- Nd: Young's modulus (lab-measured) 38.65 GPa
- TiB2 (ceramic, ceramic of density 4.48 g/cm3): Young's modulus (lab-measured) 538 GPa
- B4C (ceramic, hot pressed, 21.7 wt% C): Young's modulus (lab-measured) 441 GPa
- SiC (F-43m, polycrystal, 3C, coated-particle layer deposited at 1500 C, 298 K): Young's modulus (lab-measured) 378 GPa